Laboratory data

[experimental] Co (film, cubic, volume part of fourfold in-plane anisotropy, ultrathin epitaxial (001) films on Cu(001), uncovered, 298 K): magnetic anisotropy constant = -0.23 MJ/m³
[experimental] Ni0.50Fe2.50O4 (K1, 88 K): magnetic anisotropy constant = 0.0039 MJ/m³